composition & method & electronic permittivity \\
\hline
Bi2Te3 (in the basal plane, 15 K) & experiment & 85 \\
PbCl2 (square of refractive index) & experiment & 4.5 \\
Sc2O3 (square of refractive index) & experiment & 3.96 \\
CdS & experiment & 5.4 \\
CdTe (300 K) & experiment & 7.05 \\
MnO (Fm-3m, NaCl type) & experiment & 4.95 \\
BaF2 & experiment & 2.1 \\
MoTe2 (2H, in the basal plane) & experiment & 20.3 \\
AlP (300 K) & experiment & 7.5 \\
Al0.24Ga0.76N (film, epitaxial on GaN/sapphire, partially relaxed, in the basal plane) & experiment & 4.52 \\
Si (cubic) & experiment & 11.7 \\
SiC (approximate) & experiment & 6.7 \\